Laboratory data

composition & method & refractive index \\
\hline
Si (at 450 nm, 300 K) & experiment & 4.75 \\
Hf (at 476.8 nm, in the basal plane) & experiment & 2.54 \\
BeAlSiO4(OH) (at 589 nm, euclase, single value for birefringent crystal) & experiment & 1.65 \\
NiSO4(H2O)7 (at 589 nm, morenosite, middle principal value) & experiment & 1.489 \\
Ca2Al2.895Fe0.105Si3O13H (Pnma, at 589 nm, zoisite, natural, minor impurities, greatest principal value) & experiment & 1.7027 \\
KF (Fm-3m, at 578 nm, B1) & experiment & 1.361 \\
NH4H2PO4 (n0) & experiment & 1.53 \\
TlGa(SO4)2(H2O)12 (at 718 nm, alum, 283 to 293 K) & experiment & 1.5011 \\